Laboratory data

When Na0.33V2O5 (C2/m, β, approximate value) is measured, the Néel temperature is 22 K.

Researchers measured U2Ni2SnH2.4 and found that its Néel temperature is 68 K.

Researchers measured CoTiO3 (rhombohedral) and found that its Néel temperature is 38 K.

Researchers measured Ni3B2O6 (Pnnm, polycrystal, kotoite, susceptibility maximum) and found that its Néel temperature is 49 K.

Researchers measured Dy0.4Ho0.6Sb (approximate) and found that its Néel temperature is 6.5 K.

When K2Mn0.977Fe0.023F4 is measured, the Néel temperature is 40.2 K.

When PrBa2Cu3O6.65 (second transition, Cu1 site ordering) is measured, the Néel temperature is 170 K.

Researchers measured Cr0.993Mn0.007 and found that its Néel temperature is 440 K.